titanium aluminium carbide 312 (Ti3AlC2)
Band gap: 0 eV

aluminum antimonide (AlSb)
Band gap: 1.6 eV

aluminum
Band gap: 0 eV

Ta2Al
Band gap: 0 eV